Experimental results

## RbF (3d5/2, for Rb)
Measured results
core-level binding energy: 110 eV

## In (3s, for In)
Measured results
core-level binding energy: 827.1 eV

## Tb (4d5/2, for Tb)
Measured results
core-level binding energy: 150.5 eV

## TiO2 (Ti 2p3/2, C 1s = 284.6 eV, surface oxide on Ti+BN heated at 1400 °C, for Ti)
Measured results
core-level binding energy: 458.8 eV

## Eu2CuO4 (1s, main peak, approximate, for O)
Measured results
core-level binding energy: 528.5 eV

## Li2GeS3 (powder, S 2p3/2, bridging sulfur, for S)
Measured results
core-level binding energy: 161.7 eV

## LaB6 (3d5/2, approximate, read from a figure, for La)
Measured results
core-level binding energy: 833 eV

## Hf (5s, for Hf)
Measured results
core-level binding energy: 65 eV

## C (monolayer, graphene, C 1s, epitaxial graphene on SiC(0001) after Au deposition, for C)
Measured results
core-level binding energy: 284.6 eV

## KCa2Nb3O10 (powder, 3d3/2, C 1s reference at 285 eV, for Nb)
Measured results
core-level binding energy: 209.5 eV

## Pb (4s, for Pb)
Measured results
core-level binding energy: 894 eV

## KCl (2p3/2, for K)
Measured results
core-level binding energy: 293 eV

## RuO2 (Ru 3d, electrode before and after H2 evolution, for Ru)
Measured results
core-level binding energy: 280.7 eV

## Cu2Mo3O10 (2p3/2, for Cu)
Measured results
core-level binding energy: 932 eV

## CaCrO4 (Cr 2p, Cr6+, approximate, for Cr)
Measured results
core-level binding energy: 579.7 eV

## Y2O3 (1s, C 1s = 284.6 eV reference, for O)
Measured results
core-level binding energy: 529.3 eV

## Mo (3d5/2, substrate under CuInSe2 layer, for Mo)
Measured results
core-level binding energy: 227.8 eV

## Mg (2p, for Mg, 298 K)
Measured results
core-level binding energy: 49.5 eV

## PbI2 (film, 4f5/2, for Pb)
Measured results
core-level binding energy: 143.14 eV

## Pb0.98Ga0.02Te (2p1/2, Ga3+ component, for Ga)
Measured results
core-level binding energy: 1144.5 eV

## LaCrO3 (2p3/2, Cr3+ component, C 1s at 284.8 eV, for Cr)
Measured results
core-level binding energy: 576 eV

## Cu (3p3/2, for Cu)
Measured results
core-level binding energy: 74.9 eV

## CaCO3 (film, 1s, for O)
Measured results
core-level binding energy: 532.7 eV

## Cu2ZnSnS4 (film, 2p3/2; grown by SILAR, for Cu)
Measured results
core-level binding energy: 932.02 eV